Values from experiment

- MgO (Fm-3m, periclase, isotropic average, 298 K): shear modulus (experimental) 130.3 GPa